{"formula": "EuB6 (Pm-3m, CaB6 type)", "source": "experimental", "thermal conductivity [W/(m K)]": 23}
{"formula": "TiNiSn (F-43m, half-Heusler, as cast, total, 298 K)", "source": "experimental", "thermal conductivity [W/(m K)]": 7}
{"formula": "Mn3O4 (ceramic, bulk density 4.21 g/cm3, 310.9 K)", "source": "experimental", "thermal conductivity [W/(m K)]": 7.2}
{"formula": "C (pyrolytic graphite, along c, 173 K)", "source": "experimental", "thermal conductivity [W/(m K)]": 11}
{"formula": "Cu0.676Zn0.324 (composition read as wt%, 293 K)", "source": "experimental", "thermal conductivity [W/(m K)]": 110}
{"formula": "ZrB2 (ceramic, >97% dense, about 99.1 at% pure, 473 K)", "source": "experimental", "thermal conductivity [W/(m K)]": 105}
{"formula": "Si3N4 (ceramic, pressureless sintered, density 3.08 g/cm3)", "source": "experimental", "thermal conductivity [W/(m K)]": 29}
{"formula": "Ge (amorphous, lattice part, medium to high temperatures)", "source": "experimental", "thermal conductivity [W/(m K)]": 0.5}